Experiments find that KEr(SO4)2(H2O)3.5 has a density of 3.422 g/cm³.
Experiment gives CuFeS2 (chalcopyrite, X-ray density) a density of 4.0878 g/cm³.
Experiment gives SiC (α (hexagonal)) a density of 3.211 g/cm³.
Experiments find that Pr0.33NbO3 (perovskite, from unit-cell volume) has a density of 5.224 g/cm³.
Experiment gives BeO (ceramic) a density of 2.95 g/cm³.
Experiments find that In2O3 (film, ion-beam sputtered at 800 eV, 97.7% dense) has a density of 6.95 g/cm³.
Experiment gives Al2O3 (ceramic, sintered, with about 0.2 wt% oxide sintering aid) a density of 3.981 g/cm³.
Experiments find that HgSb4S8 (C2/c, livingstonite, synthetic) has a density of 4.88 g/cm³.
Experiment gives MgSO4(H2O)1 a density of 2.57 g/cm³.
Experiments find that SiO2 (amorphous, quartz amorphised by 60 GPa shock wave) has a density of 2.22 g/cm³.
Experiments find that Fe0.877S (pyrrhotite) has a density of 4.61 g/cm³.
Experiment gives BaFe12O19 (P63/mmc, ceramic, M-type hexaferrite, X-ray density) a density of 5.358 g/cm³.
Experiments find that Ga (given as specific gravity) has a density of 5.94 g/cm³.
Experiment gives EuGeS3 (triclinic, directly measured) a density of 4.22 g/cm³.
Experiment gives AlPO4 (low-temperature tetragonal form) a density of 2.28 g/cm³.
Experiment gives Ti (α hexagonal) a density of 4.5 g/cm³.
Experiments find that CaWO4 (I41/a, scheelite, X-ray density, 298 K) has a density of 6.12 g/cm³.
Experiment gives Gd3Ga5O12 (Eu-doped scintillator) a density of 7.1 g/cm³.
Experiment gives CuS (P63/mmc, covellite) a density of 4.67 g/cm³.
Experiment gives BeB12 (hexagonal, theoretical density) a density of 2.42 g/cm³.
Experiment gives Pb9Sb22S42 (zinkenite) a density of 5.23 g/cm³.
Experiment gives UB12 (cubic, theoretical density) a density of 5.85 g/cm³.
Experiment gives Ca5B12O23(H2O)9 (priceite) a density of 2.4 g/cm³.
Experiment gives LiFePO4 (Pnma, olivine, theoretical (X-ray) density) a density of 3.6 g/cm³.